Laboratory data

DyAl2 (relative to Dy2O3, measured above 4.2 K, for Dy) was studied experimentally, and its isomer shift equals 0.55 mm/s.
As measured, AuSc (relative to Au in Pt (197Au, 77 keV), for Au) is found to have an isomer shift of 5.31 mm/s.